Cs3C60 (fcc, ambient pressure) | measured | Néel temperature 2.2 K
HoAlGa (hexagonal, onset of modulated magnetic structure) | measured | Néel temperature 31 K
RbMnF3 (cubic crystal structure) | measured | Néel temperature 83 K
MnFe2F8(H2O)2 | measured | Néel temperature 156 K
Tb2O2SO4 (powder) | measured | Néel temperature 3.95 K
Sr11La3Cu24O41 | measured | Néel temperature 1.6 K
LuMnO3 (P63cm, powder, hexagonal) | measured | Néel temperature 90 K
Ce0.85La0.15In3 (rounded value) | measured | Néel temperature 8 K
UOS (P4/nmm, PbFCl type) | measured | Néel temperature 55 K
TbCoO3 (perovskite type) | measured | Néel temperature 3.3 K
TbCo2Ge2 (I4/mmm, powder, ThCr2Si2 type) | measured | Néel temperature 32 K
GdVO3 (distorted perovskite, V sublattice, onset of weak ferromagnetism) | measured | Néel temperature 118 K
UO2 | measured | Néel temperature 30.8 K
Co0.9Cu0.1Rh2S4 (approximate) | measured | Néel temperature 380 K
YBa2Cu3O6 | measured | Néel temperature 420 K
Sr2CoOsO6 (double perovskite, approximate; first of two transitions, second at 67 K) | measured | Néel temperature 108 K
NdPdSb (hexagonal) | measured | Néel temperature 11 K
TiFe2 (P63/mmc, MgZn2 type, titanium-rich side of stoichiometry) | measured | Néel temperature 275 K
Cu3Sm(SeO3)2O2Cl (Pmmn, powder, francisite) | measured | Néel temperature 34 K
ErOOH (P21/m, powder, monoclinic) | measured | Néel temperature 4.1 K
Eu0.55Y0.45MnO3 (onset of collinear spin density wave) | measured | Néel temperature 46 K
FeSn2 | measured | Néel temperature 377 K
NdFeO3 | measured | Néel temperature 698 K
Ce2RhSi3 (AlB2-derived hexagonal) | measured | Néel temperature 7 K
Mn3AgN | measured | Néel temperature 290 K
Ce0.1La0.9Ru2Si2 | measured | Néel temperature 0.9 K
TbNi2B2C (unchanged in fields along c up to 5.5 T) | measured | Néel temperature 15 K
TbMnO3 (onset of sinusoidal spin-density-wave order) | measured | Néel temperature 41 K
LaTiO3 (perovskite, GdFeO3-type distortion, canted antiferromagnet) | measured | Néel temperature 150 K
Sr2CoIrO6 (double perovskite, upper of two magnetic transitions) | measured | Néel temperature 120 K
TiCl2 (P-3m1, CdI2 type) | measured | Néel temperature 85 K
FeOOH (β, approximate) | measured | Néel temperature 285 K